Laboratory data

As measured, Li (for Zn, 330 to 450 K) is found to have an activation energy of diffusion of 54.5 kJ/mol.

Fe (γ, for H) was studied experimentally, and its activation energy of diffusion equals 42 kJ/mol.

Fe (0-20% Mn, for Mn, 1223 to 1723 K) was studied experimentally, and its activation energy of diffusion equals 276 kJ/mol.

PbSe (1e+19 carriers per cm³, p-type, for Pb, 673 to 1073 K) was studied experimentally, and its activation energy of diffusion equals 53 kJ/mol.